Experimental results

- Fe0.943Ni0.057 (Im-3m, bcc (A2)): unit cell (experimental) a = 2.87 Å
- Zn (P63/mmc, hcp, 298 K): unit cell (experimental) a = 2.664 Å, c = 4.945 Å
- V0.49N0.51 (Fm-3m, NaCl type, 51.0 at.% N): unit cell (experimental) a = 4.113 Å
- LaFeO3 (powder, orthorhombic perovskite, Pbnm): unit cell (experimental) a = 5.548 Å, b = 5.537 Å, c = 7.829 Å
- K2S2O5 (K0_1 type): unit cell (experimental) a = 7.545 Å, b = 6.165 Å, c = 6.929 Å
- DyNiSb (F-43m, MgAgAs type (half-Heusler)): unit cell (experimental) a = 6.298 Å
- Se10(SO3F)2: unit cell (experimental) a = 8.627 Å, b = 13.114 Å, c = 15.135 Å
- PbBi2S4 (galenobismutite): unit cell (experimental) c = 4.076 Å
- Zr91Sc16Y2O209 (t' (tetragonal), face-centred pseudo-cubic cell): unit cell (experimental) a = 5.092 Å, c = 5.128 Å
- NiAsS (gersdorffite, cubic): unit cell (experimental) a = 5.693 Å
- WRh2 (P63/mmc, A3): unit cell (experimental) a = 2.73 Å, c = 4.38 Å
- LiNi0.5Mn1.5O4 (Fd-3m, powder, spinel, Fd-3m): unit cell (experimental) a = 8.174 Å